Laboratory data

Experiments find that FeS2 (Pa-3, powder, pyrite, inclusions in alabandite ore, for Fe, 298 K) has a quadrupole splitting of 0.603 mm/s.
Experiment gives Y2FeNbO7 (powder, distorted pyrochlore, outer doublet, one of three Fe sites, for Fe, 298 K) a quadrupole splitting of 2.69 mm/s.